YBa2Cu3O7 (film, Drude part only, mid-infrared band separate, in the basal plane) | measured | plasma energy 1.141 eV
Nd0.7Sr0.3MnO3 (effective Drude value, low temperature ferromagnetic state, reduced by polaronic effect) | measured | plasma energy 0.57 eV
La0.7Ca0.3MnO3 (film, low temperature, ferromagnetic metallic phase, Drude fit, approximate) | measured | plasma energy 1.6 eV
YBa2Cu3O7 (normal state, in the basal plane) | measured | plasma energy 1.4 eV
RhSi (unscreened, approximate) | measured | plasma energy 1.4 eV
Bi2Sr2CaCu2O8 (300 K) | measured | plasma energy 2.9 eV
K0.3MoO3 (blue bronze, along b, 300 K) | measured | plasma energy 2.7 eV
La0.7Ca0.3MnO3 (effective plasma frequency of the mobile carriers) | measured | plasma energy 1.1 eV